InSb (77 K) | measured | band gap 0.22 eV
HfO2 (film, anodic passive film) | measured | band gap 5.1 eV
In2Te3 (α, thermal gap, Hall effect) | measured | band gap 1.12 eV
GaSb (F-43m, zincblende, direct, cryogenic temperature) | measured | band gap 0.82 eV